Reported measurements

NaCrS2 (ferromagnetic Cr layers coupled antiferromagnetically) | experimental | magnetic order antiferromagnetic
Fe5GeTe2 (film, 12 nm thick, MBE grown) | experimental | magnetic order ferromagnetic
MnSeO3 (Pnma, orthorhombic, distorted perovskite type, with weak ferromagnetism) | experimental | magnetic order antiferromagnetic
HoB4 (P4/mbm, UB4 type) | experimental | magnetic order antiferromagnetic
CsNiF3 (P63/mmc, hexagonal) | experimental | magnetic order antiferromagnetic
KCrF3 (distorted perovskite, ferromagnetic (001) sheets coupled antiferromagnetically, 4.2 K) | experimental | magnetic order antiferromagnetic
HoMo6S8 (reentrant superconductor, ferromagnetic below lower critical temperature) | experimental | magnetic order ferromagnetic
Fe2O3 (maghemite, defect spinel) | experimental | magnetic order ferrimagnetic
NpOSe | experimental | magnetic order antiferromagnetic
PbCrO3 (cubic perovskite) | experimental | magnetic order antiferromagnetic
La2CuO4 (powder, orthorhombic distorted K2NiF4 type) | experimental | magnetic order antiferromagnetic
KO3 | experimental | magnetic order antiferromagnetic